In the laboratory, NaCl (293 K) shows an elastic constant C12 of 12.3 GPa.
According to lab measurements, NaCl (cubic, adiabatic, 298 K) has an elastic constant C12 of 12.5 GPa.
According to lab measurements, ZnS (cubic) has an elastic constant C12 of 64.8 GPa.
According to lab measurements, MgAl2O4 (298 K) has an elastic constant C12 of 153 GPa.
According to lab measurements, (Fe0.36Mg0.61Ca0.02)3Al2Si3O12 (Ia-3d, garnet) has an elastic constant C12 of 106.2 GPa.
In the laboratory, KCN (Fm-3m, NaCl structure) shows an elastic constant C12 of 11.64 GPa.
In the laboratory, InAs shows an elastic constant C12 of 45 GPa.
According to lab measurements, Mg has an elastic constant C12 of 24.9 GPa.
In the laboratory, Cd (298 K) shows an elastic constant C12 of 39.8 GPa.
According to lab measurements, Au has an elastic constant C12 of 169.67 GPa.
In the laboratory, GaP shows an elastic constant C12 of 62.5 GPa.
According to lab measurements, K (Im-3m, bcc, 295 K) has an elastic constant C12 of 3.15 GPa.